Laboratory data

HgSe (F-43m, zincblende) was studied experimentally, and its gap (negative if inverted) equals -0.22 eV.
As measured, Sn (α (grey tin), zone-centre gap of zero-gap semimetal, printed as magnitude) is found to have a gap (negative if inverted) of -0.413 eV.
As measured, HgTe (0 K) is found to have a gap (negative if inverted) of -0.3 eV.
As measured, HgTe (298 K) is found to have a gap (negative if inverted) of -0.146 eV.
As measured, HgTe (Γ6-Γ8 interaction gap, Γ6 below Γ8, 4.2 K) is found to have a gap (negative if inverted) of -0.3 eV.
As measured, HgTe (300 K) is found to have a gap (negative if inverted) of -0.141 eV.
As measured, HgTe (F-43m, zincblende, semimetal, 300 K) is found to have a gap (negative if inverted) of -0.14 eV.
As measured, SnTe (E(L6-) minus E(L6+), inverted relative to PbTe) is found to have a gap (negative if inverted) of -0.3 eV.
As measured, HgTe (77 K) is found to have a gap (negative if inverted) of -0.3 eV.
As measured, HgSe (estimated for 0 K, 0 K) is found to have a gap (negative if inverted) of -0.24 eV.
As measured, HgTe (F-43m, zincblende) is found to have a gap (negative if inverted) of -0.3 eV.
As measured, HgSe (F-43m, zincblende, semimetal) is found to have a gap (negative if inverted) of -0.06 eV.
As measured, SnTe (Fm-3m, rock salt, inverted, at L point) is found to have a gap (negative if inverted) of -0.185 eV.